Reported measurements

MoTe2 by measurement -> density 7.7 g/cm³